Experiment gives SO2 a heat of fusion of 7.403 kJ/mol. Experiments find that U has a heat of fusion of 8.535 kJ/mol. Experiments find that Al (Fm-3m, fcc) has a heat of fusion of 11 kJ/mol. Experiments find that Zr (Im-3m, bcc) has a heat of fusion of 18.8 kJ/mol. Experiments find that Sc (cubic) has a heat of fusion of 14.1 kJ/mol. Experiments find that Sb2S3 has a heat of fusion of 47.9 kJ/mol. Experiment gives V (bcc) a heat of fusion of 21.5 kJ/mol. Experiment gives Au a heat of fusion of 12.61 kJ/mol. Experiment gives NaBO2 a heat of fusion of 36.2 kJ/mol. Experiment gives Br2 (solid) a heat of fusion of 10.79 kJ/mol. Experiment gives Zr a heat of fusion of 20.07 kJ/mol. Experiments find that Kr (solid) has a heat of fusion of 1.6 kJ/mol. Experiment gives Zr a heat of fusion of 14 kJ/mol. Experiments find that InI3 has a heat of fusion of 21.3 kJ/mol. Experiment gives V2O5 (orthorhombic) a heat of fusion of 64.5 kJ/mol. Experiment gives CaTiSiO5 a heat of fusion of 123.85 kJ/mol.